Laboratory data

According to lab measurements, Cr2O3 (at 589 nm, hexagonal) has a refractive index of 2.551.
In the laboratory, Mg0.4Fe0.6SiO3 (at 589 nm, orthorhombic pyroxene (ferrohypersthene), middle principal value) shows a refractive index of 1.737.
According to lab measurements, Mg2FeO3 (at 589 nm) has a refractive index of 1.95.
In the laboratory, FeWO4 (at 589 nm, ferberite, single value listed) shows a refractive index of 2.25.
In the laboratory, Gd2(MoO4)3 (at 1064.2 nm, orthorhombic, greatest principal value) shows a refractive index of 1.8637.
In the laboratory, H2O (P63/mmc, at 405 nm, ice Ih, relative to vacuum, along c, 270.15 K) shows a refractive index of 1.3198.
In the laboratory, ZnSe (at 1000 nm, Kodak Irtran 4) shows a refractive index of 2.485.
According to lab measurements, Ca5(SiO4)2CO3 (P21/c, at 589 nm, paraspurrite, least principal value) has a refractive index of 1.65.
According to lab measurements, K2S2O8 (at 589 nm, triclinic, least principal value, 298 K) has a refractive index of 1.461.
According to lab measurements, Ga(OH)3 (at 589 nm, söhngeite) has a refractive index of 1.736.
In the laboratory, Rb2Cu(SO4)2(H2O)6 (monoclinic, least principal value) shows a refractive index of 1.489.
According to lab measurements, GaN (at 1000 nm, wurtzite) has a refractive index of 2.29.
According to lab measurements, Na2GeO3 (at 589 nm, orthorhombic, single value) has a refractive index of 1.59.
According to lab measurements, KAl3Si3O10(OH)2 (at 589 nm, muscovite, mean of principal indices) has a refractive index of 1.585.
In the laboratory, Na2Ca3Si6O16 (at 589 nm, orthorhombic, least principal value) shows a refractive index of 1.564.
According to lab measurements, Al (film, at 590.4 nm, evaporated in ultrahigh vacuum, unoxidized, 298 K) has a refractive index of 1.22.